PrV2Al20
Forbidden gap: 0 eV

Zn3V2TeO10
Forbidden gap: 2.96 eV